AgInP2O7 (monoclinic) by measurement -> monoclinic angle β 112.04 °
(NH4)2S2O3 by measurement -> monoclinic angle β 94.6 °
Li2CO3 (zabuyelite) by measurement -> monoclinic angle β 114.83 °
ZrSe3 (ZrSe3 type, monoclinic) by measurement -> monoclinic angle β 97.5 °